Experimental results

Q: What superconducting temperature has been measured for Hg (α, rhombohedral)?
A: 4.16 K.

Q: What superconducting temperature has been measured for HgBa2Ca3Cu4O10 (approximate maximum value)?
A: 126 K.

Q: What superconducting temperature has been measured for Y0.5Lu0.5Ba2Cu3O7?
A: 96 K.

Task: give the experimental result for LaNiPO (P4/nmm, ZrCuSiAs type, undoped).
Answer: superconducting temperature 3 K

Q: What superconducting temperature has been measured for Nb0.7Zr0.3 (30 mass% Zr)?
A: 10.8 K.

Task: give the experimental result for FeSe.
Answer: superconducting temperature 9.1 K

Task: give the experimental result for (PbS)1.13TaS2 (misfit layer).
Answer: superconducting temperature 3.08 K

Q: What superconducting temperature has been measured for PbBaSrY0.7Ca0.3Cu3O7?
A: 37 K.

Task: give the experimental result for SnMo6Se8.
Answer: superconducting temperature 6.82 K

Q: What superconducting temperature has been measured for TaSe2 (P63/mmc, 2H, before ion bombardment)?
A: 0.15 K.

Task: give the experimental result for MoN0.3 (highly disordered).
Answer: superconducting temperature 9 K

Task: give the experimental result for Ba0.6K0.4BiO3 (approximate composition).
Answer: superconducting temperature 30 K

Task: give the experimental result for La1.76Sr0.24CuO4 (Pbcm, oxygen-deficient).
Answer: superconducting temperature 5 K

Task: give the experimental result for Ga (crystalline).
Answer: superconducting temperature 1.1 K

Task: give the experimental result for HgBa2CuO4.108.
Answer: superconducting temperature 89.1 K

Task: give the experimental result for AuAl2 (mean of repeated cooldowns).
Answer: superconducting temperature 0.15982 K

Q: What superconducting temperature has been measured for NbRe (not the cubic chi phase)?
A: 3.8 K.

Task: give the experimental result for HgBa2CuO4 (film, Hg-1201, zero resistance, c-axis oriented, annealed film on SrTiO3).
Answer: superconducting temperature 93 K

Q: What superconducting temperature has been measured for Pb (average of SRM 767 devices, T76 scale)?
A: 7.2003 K.

Q: What superconducting temperature has been measured for Pb0.9Mo6S8 (Chevrel phase)?
A: 15.2 K.

Task: give the experimental result for YBa2Cu3O7 (zero field, slightly oxygen-deficient).
Answer: superconducting temperature 93 K

Q: What superconducting temperature has been measured for Nb0.747Zr0.253 (alloy given as 25 wt% Zr)?
A: 11 K.

Task: give the experimental result for Tl2Ba2CaCu2O8 (approximate).
Answer: superconducting temperature 112 K

Q: What superconducting temperature has been measured for Br2Mo6S6 (Chevrel, PbMo6S8 type)?
A: 13.8 K.